compound & method & Young's modulus [GPa] \\
\hline
SiC (discontinuous fibre, tensile, along fibre axis) & experiment & 690 \\
SiC (ceramic, hot-pressed with about 2 wt% BeO) & experiment & 400 \\
SiC (polycrystal, cubic, polycrystal average from single-crystal data, 293 K) & experiment & 402 \\
Th0.977Ca0.023O1.977 (ceramic, ThO2 + 0.5 wt% CaO, sintered, 373 K) & experiment & 236.5 \\
W (same maximum and minimum over directions) & experiment & 392.27 \\
Fe (Im-3m, α bcc) & experiment & 206 \\
Sn & experiment & 54.9 \\
Ni (polycrystal, commercially pure, 293 K) & experiment & 205 \\